Reported measurements

- Al (rolled, 298 K): transverse speed of sound (experimental) 3040 m/s
- CoSbS: transverse speed of sound (experimental) 3542 m/s
- Rh (Fm-3m, fcc): transverse speed of sound (experimental) 3470 m/s
- Cu (polycrystal, unstressed, polarised perpendicular to later stress axis): transverse speed of sound (experimental) 2245 m/s